Laboratory data

KBe(NH2)3 (for Be-N) was studied experimentally, and its bond length equals 1.59 Å.
As measured, CdSe (P63mc, wurtzite, one longer bond, for Cd-Se, along c) is found to have a bond length of 2.641 Å.
LuRuB2 (orthorhombic LuRuB2 type, average within metal layer, for Lu-Ru) was studied experimentally, and its bond length equals 3.05 Å.
As measured, Hg (R-3m, A10, for Hg-Hg) is found to have a bond length of 3 Å.
As measured, PBr5 (in PBr4+ group, P-Br(3), for P-Br) is found to have a bond length of 2.15 Å.
As measured, ZnSe (F-43m, zincblende, from the lattice constant, for Zn-Se) is found to have a bond length of 2.448 Å.
As measured, Ge2Sb2Te5 (P-3m1, hexagonal layered, interlayer Te-Te distance across van der Waals gap, for Te-Te) is found to have a bond length of 3.75 Å.
Cd(Hg2)2Hg3O4(CrO4)2 (P-1, Hg4-O5, mercuric site, for Hg-O) was studied experimentally, and its bond length equals 2.037 Å.
As measured, Pd9Ag2Bi2S4 (I4/mmm, thalhammerite, synthetic, average tetragonal substructure, for Pd-S, 293 K) is found to have a bond length of 2.3372 Å.
As measured, Ni80P20 (amorphous, for Ni-P) is found to have a bond length of 2.28 Å.
K3BAs2 (C2/c, for B-As) was studied experimentally, and its bond length equals 1.868 Å.
As measured, Y0.8Pr0.2Ba2Cu3O7 (orthorhombic, Ba-O(2) bond, for Ba-O) is found to have a bond length of 2.9869 Å.
As measured, NbI4 (shorter of the listed distances for this pair, for Nb-I) is found to have a bond length of 2.69 Å.
Sb2O4 (α, shortest Sb(III)-O distance, for Sb-O) was studied experimentally, and its bond length equals 2.011 Å.
DyMn2O5 (Pbam, Mn3+ site, square pyramid, two basal bonds, for Mn-O) was studied experimentally, and its bond length equals 1.926 Å.
As measured, RuP4 (P-1, triclinic, average of the six M-P bonds, for Ru-P) is found to have a bond length of 2.367 Å.